composition, source, hyperfine field [kOe]
"Fe5C2 (χ, site with intermediate field, for Fe, 298 K)", lab-measured, 186
"GdFe2Si2 (transferred from Gd spins, for Fe, 4.2 K)", lab-measured, 10
"USb (saturation field at Sb nucleus, for Sb, 4 K)", lab-measured, 170
"Fe7S8 (pyrrhotite, second of three iron sites, for Fe)", lab-measured, 255
"La0.5Ca0.5Mn0.99Fe0.01O3 (ferromagnetic phase, zero field after 50 kOe field cooling, for Fe, 4.2 K)", lab-measured, 503
"FeSiO3 (Pbca, orthopyroxene, M1 site, for Fe, 4.2 K)", lab-measured, 290
"CoO (at Fe3+ probe ions, for Fe, 243 K)", lab-measured, 426
"Fe3O4 (powder, inverse spinel (magnetite), tetrahedral A site, slightly non-stoichiometric, for Fe, 298 K)", lab-measured, 495
"Fe69SnCr10B20 (amorphous, most probable field of distribution, for Sn, 77 K)", lab-measured, 24
"MnF2 (near 0 K, for Mn)", lab-measured, 650
"Fe3O4 (tetrahedral site, for Fe, 300 K)", lab-measured, 500
"Cu2MnAl (Heusler, Al site, derived from 1.5 to 4.2 K specific heat combined with NMR data, for Al)", lab-measured, 158